AlPO4(H2O)2 (298 K) by measurement -> density 2.57 g/cm³
Na11U5O16 (P4232, powder, cubic, X-ray density) by measurement -> density 6.49 g/cm³
TiO2 (P42/mnm, rutile, printed as specific gravity) by measurement -> density 4.26 g/cm³
Eu by measurement -> density 5.22 g/cm³
Pd3B by measurement -> density 10.925 g/cm³
CrO2 (tetragonal) by measurement -> density 4.83 g/cm³
Mn0.72Pb10.97Sb11.31S25.31Cl4.69O (monoclinic, calculated from X-ray cell) by measurement -> density 5.782 g/cm³
MoB (β) by measurement -> density 8.4 g/cm³
Mg3Ca(CO3)4 (huntite) by measurement -> density 2.88 g/cm³
Yb2Si2O7 (C2/m, keiviite-(Yb), thortveitite type, natural mineral, some Y substitution) by measurement -> density 5.95 g/cm³
Al2O3 (ceramic, indicative value) by measurement -> density 3.9 g/cm³
KNO3 (Pnma, α, orthorhombic, G0_2) by measurement -> density 2.109 g/cm³
Tb2O2S (hexagonal) by measurement -> density 7.66 g/cm³
Mg3B7O13Cl (boracite) by measurement -> density 2.9 g/cm³
AgNO3 (orthorhombic) by measurement -> density 4.35 g/cm³
LiFeSO4F (triclinic) by measurement -> density 3.23 g/cm³